Measured properties

## MnP (orthorhombic, per Mn atom, at 0 K)
Measured results
saturation moment per atom: 1.2 μB

## HoCo4B
Measured results
saturation moment per atom: 0.945 μB